| Compound | Band gap (eV) |
|---|---|
| Sb2Te3 | 0.3 |
| Tl5Te3 | 0 |